Experimental results

According to lab measurements, GaAs (at 400 nm, derived from measured pseudo-optical function) has a reflectance of 48 %.

In the laboratory, Rh (film, at 2000 nm) shows a reflectance of 92 %.

In the laboratory, Zn (at 265 nm, along c) shows a reflectance of 78 %.

In the laboratory, Ag2Te (at 460 nm, hessite, Rp, lower principal reflectance) shows a reflectance of 40 %.

According to lab measurements, Sb (at 3000 nm, polished, near-normal incidence) has a reflectance of 65 %.

In the laboratory, Te (at 640 nm, tellurium, R2 of bireflectance pair, polished section) shows a reflectance of 66 %.

In the laboratory, Ir (at 12000 nm, polished, near-normal incidence) shows a reflectance of 96 %.

In the laboratory, Cu (film, at 220 nm, freshly evaporated opaque film) shows a reflectance of 40 %.

According to lab measurements, Na (at 435 nm) has a reflectance of 95 %.

In the laboratory, CuAu (P4/mmm, at 589 nm, tetraauricupride) shows a reflectance of 77 %.

According to lab measurements, Sb (at 470 nm, native antimony, arsenic type, Rp, minimum reflectance, freshly polished) has a reflectance of 59 %.

According to lab measurements, BaSO4 (at 22000 nm, baryte, along b) has a reflectance of 6.8 %.

According to lab measurements, Na (at 413 nm, 300 K) has a reflectance of 91 %.

In the laboratory, FeSb2S4 (at 546 nm, berthierite, R1, lower-reflectance polarisation, in air) shows a reflectance of 30 %.

According to lab measurements, AgFe2S3 (Pmmn, at 400 nm, argentopyrite, R1, lower reflectance of anisotropic section) has a reflectance of 21 %.

According to lab measurements, Ag3SbS3 (at 420 nm, pyrargyrite, minimum) has a reflectance of 35 %.